Measured properties

Task: give the experimental result for Fe0.990Ni0.010 (99 wt% Fe, 100 K).
Answer: resistivity 3.32 μΩ cm

Task: give the experimental result for UN.
Answer: resistivity 176 μΩ cm

Task: give the experimental result for W (293 K).
Answer: resistivity 5.29 μΩ cm

Q: What resistivity has been measured for C24.5ICl1.1 (conductivity, stage 3, in the basal plane, 300 K)?
A: 2.27 μΩ cm.

Q: What resistivity has been measured for Al (523 K)?
A: 5.3 μΩ cm.

Q: What resistivity has been measured for VC (cubic face-centered)?
A: 76 μΩ cm.

Q: What resistivity has been measured for Pd (273 K)?
A: 9.725 μΩ cm.

Task: give the experimental result for Ni (polycrystal, conductivity, >99% pure, annealed, 298 K).
Answer: resistivity 8.47 μΩ cm

Q: What resistivity has been measured for Li (Im-3m, bcc, 293 K)?
A: 9.28 μΩ cm.

Q: What resistivity has been measured for Ta (film, β (tetragonal), approximate, typical of thin films)?
A: 200 μΩ cm.

Q: What resistivity has been measured for Cu (annealed copper, IACS standard conductivity)?
A: 1.72 μΩ cm.

Q: What resistivity has been measured for As?
A: 30 μΩ cm.

Task: give the experimental result for WSi2 (along c, 293 K).
Answer: resistivity 12.9 μΩ cm

Q: What resistivity has been measured for Be (given as conductivity)?
A: 4 μΩ cm.

Q: What resistivity has been measured for Cu (ideal resistivity, 77 K)?
A: 0.19 μΩ cm.

Task: give the experimental result for Mg (electrical conductivity).
Answer: resistivity 4.31 μΩ cm

Task: give the experimental result for C8AlCl3 (conductivity, stage 1, in the basal plane, 300 K).
Answer: resistivity 6.25 μΩ cm

Q: What resistivity has been measured for Ti (bulk)?
A: 47.8 μΩ cm.

Task: give the experimental result for Ni1.04Si1.93 (293 K).
Answer: resistivity 35.8 μΩ cm

Task: give the experimental result for Pu (δ, 643 K).
Answer: resistivity 100 μΩ cm

Task: give the experimental result for TaB2 (probably sintered sample, 298 K).
Answer: resistivity 37.4 μΩ cm

Q: What resistivity has been measured for Al (900 K)?
A: 10.4 μΩ cm.

Task: give the experimental result for Al (99.99% purity, 293 K).
Answer: resistivity 2.7 μΩ cm

Task: give the experimental result for MoSi2 (film, silicide contact film formed at 900-1100 C).
Answer: resistivity 100 μΩ cm